Experimental results

formula	melting point (experimental) [°C]
Ca (rounded to nearest 10 C)	850
U6Mn (tetragonal)	726